In the laboratory, Ge25Se75 (amorphous) shows a Vickers hardness of 1.9 GPa.
In the laboratory, C (diamond, synthetic diamond) shows a Vickers hardness of 100 GPa.
In the laboratory, ZrO2 shows a Vickers hardness of 13 GPa.
According to lab measurements, Si ((100) face, load 0.05 N) has a Vickers hardness of 9.9 GPa.
In the laboratory, B4C (ceramic, 99.9% dense, 298 K) shows a Vickers hardness of 34 GPa.
In the laboratory, AlN shows a Vickers hardness of 14 GPa.
In the laboratory, Cu (fcc, Meyer hardness, 1.08 HV, load about 2 N) shows a Vickers hardness of 0.49 GPa.
According to lab measurements, WB4 (at 4.9 N load) has a Vickers hardness of 28 GPa.
According to lab measurements, Si3N4 (ceramic, sintered with 5.56% Y2O3 and 1.85% Al2O3, 99.4% dense, 298 K) has a Vickers hardness of 16 GPa.
In the laboratory, Al6Si2O13 (ceramic, mullite, as received, load 9.80 N) shows a Vickers hardness of 12 GPa.
According to lab measurements, Cr2GeC (polycrystal, 211 MAX phase, load 200 N, grain size 20 um) has a Vickers hardness of 2.5 GPa.